- GaN (P63mc, wurtzite): band gap (experimental) 3.52 eV
- AgInSe2 (approximate): band gap (experimental) 1.2 eV
- ZrO2 (film, ALD-deposited): band gap (experimental) 5.5 eV
- GaN (F-43m, film, zinc blende, direct, undoped, optical absorption, 298 K): band gap (experimental) 3.2 eV
- Al0.48In0.52As (direct, lattice matched to InP, 298 K): band gap (experimental) 1.45 eV
- InSb (film, extrapolated to 0 K, thermal gap, epilayer on GaAs, intrinsic carrier density fit, 0 K): band gap (experimental) 0.23 eV
- ZnO (film, solar cell window layer): band gap (experimental) 3.2 eV
- InAs (F-43m, zincblende, direct, 300 K): band gap (experimental) 0.36 eV
- SiO2 (amorphous, film, approximate, thermal oxide): band gap (experimental) 9.0 eV
- GaN (P63mc, wurtzite): band gap (experimental) 3.41 eV
- GaSb (298 K): band gap (experimental) 0.67 eV
- LaMnO3 (perovskite): band gap (experimental) 1.1 eV
- TiO2 (film, polycrystalline, chemical bath deposited, 1.5 M precursors): band gap (experimental) 3.38 eV
- CdDy2S4 (Fd-3m, spinel, another study gives 1.20 eV): band gap (experimental) 2.5 eV
- InSb (0 K value from Varshni fit, 0 K): band gap (experimental) 0.24 eV
- GaP0.75As0.25 (film, indirect, single-crystal epitaxial film, optical measurement, 300 K): band gap (experimental) 2.12 eV
- ZnTe (F-43m, sphalerite, direct, 298 K): band gap (experimental) 2.29 eV
- Nd2PbSe4 (α, cubic): band gap (experimental) 1.35 eV
- CsGaGeS4 (triclinic): band gap (experimental) 2.98 eV
- AlAs (F-43m, zincblende, 298 K): band gap (experimental) 2.15 eV
- IrAsSb (ceramic, thermal gap, approximate, from data up to 800 K, resistivity vs temperature): band gap (experimental) 0.4 eV
- TiO2 (anatase): band gap (experimental) 3.21 eV
- Cd0.3Hg0.7Te: band gap (experimental) 0.26 eV
- SnTe (8e+20 carriers per cm³, p-type, tunnelling, 300 K): band gap (experimental) 0.2 eV
- AlSb (thermal gap, 298 K): band gap (experimental) 1.65 eV
- EuS (bulk): band gap (experimental) 1.65 eV
- InSb (F-43m, sphalerite, conduction minimum at Gamma): band gap (experimental) 0.18 eV
- SnSe (B29): band gap (experimental) 0.88 eV
- Al0.265Ga0.235In0.5P (direct): band gap (experimental) 2.33 eV
- GaSe (ε, direct, 298 K): band gap (experimental) 2.0 eV
- Ga0.69In0.31As (polycrystal, direct, n = 5e16 to 2.5e18 cm-3, photoconductivity, 210 K): band gap (experimental) 0.97 eV
- SiC (α, 300 K): band gap (experimental) 3.0 eV